Reported measurements

Task: give the experimental result for PtAl2 (Fm-3m, fluorite, for Pt-Al).
Answer: bond length 2.56 Å

Q: What bond length has been measured for KUO2AsO4(H2O)3 (abernathyite, mean As-O in AsO4, for As-O)?
A: 1.68 Å.